Reported measurements

formula, source, unit cell
"SiAs (GaTe type, monoclinic)", experimental, b = 3.668 Å
"Cs2NaPrBr6 (Fm-3m, cubic elpasolite (K2NaAlF6 type))", experimental, a = 11.468 Å
"CsMnBr3 (P63/mmc, CsNiCl3 type)", experimental, a = 7.618 Å
LaNi4.5Al0.5 (before hydrogenation), experimental, "a = 5.029 Å, c = 4.002 Å"
Pt6Si5 (Pt6Si5 type (mP22)), experimental, "a = 15.46 Å, b = 3.5 Å, c = 6.17 Å"
Li2(VO2)(PO4), experimental, "a = 10.322 Å, b = 4.636 Å, c = 8.562 Å"
Na0.44MnO2 (orthorhombic), experimental, "a = 9.078 Å, b = 26.44 Å, c = 2.827 Å"
PuAl4 (UAl4 type), experimental, c = 13.79 Å
Sn19In5As20.2I8 (clathrate-I), experimental, a = 11.197 Å
Lu3Fe5O12, experimental, a = 12.284 Å
CoU2F12(H2O)4 (triclinic), experimental, "a = 11.52 Å, b = 10.11 Å, c = 5.22 Å"
K0.15TiS2 (powder), experimental, "a = 3.41 Å, c = 41.1 Å"
LiAlPO4F (amblygonite), experimental, "a = 5.19 Å, b = 7.12 Å, c = 5.04 Å"
PrClH2 (R-3m), experimental, "a = 3.915 Å, c = 29.65 Å"
"NaCrS2 (R-3m, F5_1 type)", experimental, "a = 3.53 Å, c = 19.57 Å"
"MoB2 (P6/mmm, AlB2 (C32) type, boron-deficient, near 70 at.% B)", experimental, c = 3.113 Å
"Nb5Se4 (I4/m, Ti5Te4 type)", experimental, "a = 9.871 Å, c = 3.453 Å"
Sn (β tetragonal), experimental, a = 5.831 Å
"TiCo (bcc, no superlattice lines found)", experimental, a = 2.994 Å
"KSeH (rock-salt type (radical centres), high-temperature phase)", experimental, a = 6.87 Å
FeO (cF8), experimental, a = 4.31 Å
BaTiO3 (cubic perovskite), experimental, a = 4 Å
"Ca2Al2.75Mn0.25Si3O12(OH) (zoisite, synthetic, 298 K)", experimental, "a = 16.177 Å, b = 5.575 Å, c = 10.045 Å"
"S (γ, monoclinic S8)", experimental, "a = 8.25 Å, b = 13.14 Å, c = 8.51 Å"